Experimental results

GaAs (guide value, pure material, 300 K) | measured | hole mobility 400 cm²/(V s)